ZnS (at 7000 nm) was studied experimentally, and its refractive index equals 2.25.